Measured properties

composition & method & heat capacity [J/(mol K)] \\
\hline
CdSe (hexagonal) & experiment & 52 \\
Eu2O3 (300 K) & experiment & 115.7 \\